Experimental results

By experiment, one obtains for NaBePO4 (at 589 nm, beryllonite) a birefringence of 0.009.

Measurements on Ba2TiSi2O8 (at 589 nm, fresnoite, synthetic) yield a birefringence of 0.01.

Measurements on SiO2 (at 1.2236e+06 nm, quartz, at 245 GHz) yield a birefringence of 0.0466.

By experiment, one obtains for Al(OH)3 (P21/c, hydrargillite (gibbsite)) a birefringence of 0.023.

Measurements on Ca4GdO(BO3)3 (at 532 nm) yield a birefringence of 0.035.

Measurements on CaMg(CO3)2 (R-3, dolomite, average value for the natural mineral) yield a birefringence of 0.179.

By experiment, one obtains for Al2O3 (R-3c, at 589 nm, corundum, sapphire gemstone) a birefringence of 0.008.

By experiment, one obtains for SnO2 (P42/mnm, at 589 nm, rutile type) a birefringence of 0.096.

Measurements on Be3Al2Si6O18 (beryl, Cr-doped hydrothermal synthetic emerald (Regency)) yield a birefringence of 0.005.

By experiment, one obtains for CaAl2Si2O8 (at 589 nm, anorthite, maximum birefringence) a birefringence of 0.012.

By experiment, one obtains for Ca2B5SiO9(OH)5 (howlite) a birefringence of 0.019.

Measurements on K2Ca(SO4)2(H2O) (syngenite) yield a birefringence of 0.017.